Values from experiment

## Se (3d3/2, for Se)
Measured results
core-level binding energy: 55.5 eV